Experimental results

compound	unit cell (measured)
Cu2GeSe3 (tetragonal)	a = 5.591 Å
LiGe (I41/amd, powder, high-pressure phase)	a = 4.053 Å, c = 23.282 Å
HgZr (tetragonal)	a = 3.15 Å, c = 4.17 Å
Sb2S3 (stibnite, Pnma)	a = 11.302 Å, b = 3.834 Å, c = 11.222 Å
Fe2Al4Si5O18 (P6/mcc, Fe-indialite (beryl type), 298 K)	a = 9.86 Å, c = 9.28 Å
Sr2CoReO6 (I4/m, rock-salt-ordered double perovskite)	a = 5.566 Å, c = 7.951 Å
HgK (aP8)	a = 6.59 Å, b = 6.76 Å, c = 7.06 Å
TiAl (P4/mmm, tetragonal P4/mmm, phase in multiphase Ta-doped Ti-Al alloy)	a = 2.831 Å, c = 4.067 Å
VB65 (R-3m, β-rhombohedral boron type)	a = 10.972 Å, c = 23.908 Å
CuMn2O4 (spinel)	a = 8.28 Å
ZrH1.92 (ε, face-centred tetragonal cell, in two-phase Zr-Y hydride, 298 K)	a = 4.975 Å
Cu5TlSe3 (P42/mnm, Cu-deficient)	a = 12.9 Å, c = 3.968 Å
BiAl3(PO4)2(OH)6 (waylandite)	c = 16.175 Å
PtTe2 (P-3m1, CdI2 type (C6))	a = 4.01 Å, c = 5.2 Å
Ce2(Co0.83Mn0.17)17 (P63/mmc, Th2Ni17 type, approximate composition)	a = 8.392 Å, c = 8.23 Å
Ba1.8Ca0.2TiSi2O8 (P4bm, ceramic, fresnoite, 298 K)	a = 8.521 Å, c = 5.225 Å